Experimental results

formula & method & unit cell \\
\hline
MoN (simple hexagonal) & experiment & a = 2.86 Å, c = 2.804 Å \\
Mg0.235Zn0.79Fe0.075Al1.90O4 (Fd-3m, spinel) & experiment & a = 8.099 Å \\
UO2 (Fm-3m, fluorspar) & experiment & a = 5.47 Å \\
Yb2Ni10B5 (298 K) & experiment & a = 17.518 Å \\
Ba8Zn5.7Ge40 (Pm-3n, type-I clathrate, 0.3 framework vacancies per formula, 298 K) & experiment & a = 10.751 Å \\
BaVS3 (P63/mmc, hexagonal) & experiment & a = 6.728 Å, c = 5.626 Å \\
Co2Hf (Fd-3m, C15, 298 K) & experiment & a = 6.896 Å \\
RbFeF3 (Pm-3m, cubic perovskite) & experiment & a = 4.172 Å \\
Mg2Zn3 (precipitate in Mg alloy, gamma 138 deg) & experiment & a = 17.24 Å, b = 14.45 Å, c = 5.2 Å \\
Yb6TiO11 (triclinic) & experiment & a = 36 Å, b = 5.131 Å, c = 5.123 Å \\
Bi3Ru3O11 (Pn-3, Bi3GaSb2O11 type) & experiment & a = 9.302 Å \\
Ni45.0Mn27.5Ga21.7Co5.8 (orthorhombic nonmodulated martensite, 298 K) & experiment & b = 5.57 Å \\
V37Fe41Si22 (R-3, R-phase, approximate composition, hexagonal axes) & experiment & a = 10.79 Å, c = 19.23 Å \\
CrS1.48 (P63/mmc, NiAs type, 59.7 at.% S) & experiment & a = 3.43 Å, c = 5.56 Å \\
Er6CoGe2S14 (hexagonal) & experiment & a = 9.608 Å, c = 5.843 Å \\
CoS (P63/mmc, β, NiAs type) & experiment & a = 3.37 Å, c = 5.14 Å \\
LaRhP (I41md) & experiment & a = 4.185 Å \\
(NH4)Fe(SO4)2 (H3_2 type) & experiment & a = 4.84 Å, c = 8.33 Å \\
SmFeO3 (GdFeO3 type) & experiment & a = 5.394 Å, b = 5.592 Å, c = 7.711 Å \\
VMoO5 (P4/n) & experiment & a = 6.608 Å, c = 4.265 Å \\
AgInGeSe4 (orthorhombic) & experiment & c = 6.501 Å \\
Fe2TiO4 (Fd-3m, spinel) & experiment & a = 8.521 Å \\
Fe3C (cementite) & experiment & a = 4.514 Å, b = 5.08 Å, c = 6.734 Å \\
MgBe13 (Fm-3c, NaZn13 type) & experiment & a = 10.16 Å \\